Experiment gives NiI2 (R-3m) a unit cell of a = 3.929 Å, c = 19.811 Å.

Experiment gives AgF (Fm-3m, rocksalt, 298 K) a unit cell of a = 4.92 Å.

Experiment gives NbS2I (triclinic) a unit cell of a = 7.032 Å, b = 24.892 Å, c = 6.818 Å.

Experiment gives SrCaF4 (fluorite type) a unit cell of a = 5.62 Å.

Experiment gives Sr10(PO4)6S (P-3, apatite) a unit cell of a = 9.808 Å.

Experiment gives HfBe5 (P6/mmm, D2d) a unit cell of a = 4.519 Å, c = 3.465 Å.

Experiment gives CsLi0.5Sc1.5F6 (Fd-3m, RbNiCrF6 type) a unit cell of a = 10.543 Å.

Experiments find that Sr2MoO4 (I4/mmm, K2MgF4 type) has a unit cell of a = 3.92 Å, c = 12.84 Å.